Laboratory data

Experiments find that Si has a highest zone-centre phonon of 520 cm⁻¹. Experiments find that BN (F-43m, cubic (zincblende), F2 LO mode) has a highest zone-centre phonon of 1300 cm⁻¹. Experiment gives Fe2.6Ti0.4O4 (Fd-3m, inverse spinel, A1g Raman mode) a highest zone-centre phonon of 659 cm⁻¹. Experiment gives LaB6 (Pm-3m, A1g, highest Raman-active mode) a highest zone-centre phonon of 1260 cm⁻¹. Experiment gives AlN (P63mc, wurtzite, E1(LO), 300 K) a highest zone-centre phonon of 912 cm⁻¹. Experiments find that Cr2O3 (R-3c, corundum, Eu LO) has a highest zone-centre phonon of 766 cm⁻¹. Experiments find that LaB6 (A1g mode, highest of the Raman-active modes) has a highest zone-centre phonon of 1260 cm⁻¹. Experiments find that CdS (P63mc, wurtzite, E1 and A1 LO) has a highest zone-centre phonon of 305 cm⁻¹. Experiments find that ZrSe3 (Ag mode, 298 K) has a highest zone-centre phonon of 302 cm⁻¹. Experiment gives Mg(OH)2 (P-3m1, brucite, A2u O-H stretch, IR-active) a highest zone-centre phonon of 3700 cm⁻¹.